Reported measurements

Experiments find that KClO3 (P21/m, at 589 nm, monoclinic, greatest principal value) has a refractive index of 1.5.
Experiment gives Sm(NO3)3(H2O)4 (at 589 nm, least principal value) a refractive index of 1.4.
Experiments find that TiO2 (I41/amd, at 671 nm, anatase, along c) has a refractive index of 2.5.
Experiment gives Fe5(PO4)3(OH)5(H2O)3 (at 589 nm, beraunite, least principal value) a refractive index of 1.8.
Experiments find that MgSO4(H2O)5 (at 589 nm, pentahydrite, middle principal value) has a refractive index of 1.5.
Experiments find that LiNbO3 (at 4200 nm, in the basal plane) has a refractive index of 2.1.
Experiment gives GaP (at 619.9 nm) a refractive index of 3.3.
Experiments find that LiAl(Si2O5)2 (at 589 nm, greatest principal value) has a refractive index of 1.5.
Experiment gives ThSiO4 (P21/c, at 589 nm, β, monazite type (huttonite), synthetic, from α-ThSiO4 at 1400 C, least principal value) a refractive index of 1.9.
Experiments find that C (diamond, type II, infrared window material) has a refractive index of 2.4.
Experiment gives KHSO4 (at 589 nm, mercallite) a refractive index of 1.5.
Experiments find that SiO2 (amorphous, film, sputtered) has a refractive index of 1.5.
Experiment gives NaVO3(H2O)2 (P21/c, at 589 nm, munirite, middle principal value) a refractive index of 1.8.
Experiments find that SiO2 (amorphous, at 404.7 nm, vitreous silica, type III silica, 744 K) has a refractive index of 1.5.
Experiment gives NaAlAsO4F (at 589 nm, durangite, greatest principal value) a refractive index of 1.7.
Experiment gives FeCl2 (at 589 nm, 298 K) a refractive index of 1.6.
Experiment gives ZnS (at 440 nm) a refractive index of 2.5.
Experiments find that Al2O3 (at 694.3 nm, ruby, Cr3+ doped, in the basal plane) has a refractive index of 1.8.
Experiments find that Sm2(SO4)3(H2O)8 (at 589 nm, greatest principal value) has a refractive index of 1.6.
Experiment gives SrB4O7 (at 589 nm, greatest principal value) a refractive index of 1.7.
Experiment gives C (Fd-3m, diamond, infrared ATR material) a refractive index of 2.4.
Experiments find that CuTeO3(H2O) (Pmma, at 589 nm, graemite, middle principal value) has a refractive index of 2.
Experiment gives Na2HPO4(H2O)7 (at 535 nm, monoclinic, least principal value) a refractive index of 1.4.
Experiments find that FeZn(SO4)2(OH)(H2O)7 (P21/c, at 589 nm, zincobotryogen, middle principal value) has a refractive index of 1.6.
Experiment gives K5Ce(SO4)4 (at 488 nm, greatest principal value) a refractive index of 1.6.
Experiments find that Ag (film, at 600 nm, evaporated) has a refractive index of 0.06.
Experiment gives Hg2Cl2 (at 589 nm, in the basal plane, 298 K) a refractive index of 2.
Experiment gives BaS (long-wavelength limit, n infinity) a refractive index of 2.1.
Experiments find that Al2SiO4F2 (at 589 nm, topaz, least principal value, 298 K) has a refractive index of 1.6.
Experiments find that Mg5(CO3)4(OH)2(H2O)4 (Pmmm, at 589 nm, hydromagnesite, least principal value) has a refractive index of 1.5.
Experiment gives NaCl (at 488 nm) a refractive index of 1.6.
Experiments find that Cu(UO2)2(PO4)2(H2O)8 (at 589 nm, along c) has a refractive index of 1.6.